Si (acceptor, heavily deformed, dislocation density about 1e9 cm-2, for dislocation) by measurement -> defect level below the conduction band 0.43 eV
C (Fd-3m, diamond, donor, deuterated boron-doped diamond, for deuterium-related shallow donor) by measurement -> defect level below the conduction band 0.34 eV